Laboratory data

compound & method & piezoelectric coefficient d32 [pC/N] \\
\hline
PbMg0.24Nb0.48Ti0.28O3 (PMN-28%PT, orthorhombic-type constants) & experiment & -1140 \\
Pb(Mg0.24Nb0.48Ti0.28)O3 (perovskite, 3m, [111]-poled, single-domain, 298 K) & experiment & -43 \\
Pb(In0.5Nb0.5)0.24(Mg0.3333Nb0.6667)0.49Ti0.27O3 (perovskite, 3m, single-domain, [111]-poled, 298 K) & experiment & -21 \\
Bi2WO6 (mono-domain, Z = a (polar), Y = c, 298 K) & experiment & -4.4 \\
Ba2NaNb5O15 (orthorhombic 2mm) & experiment & -6 \\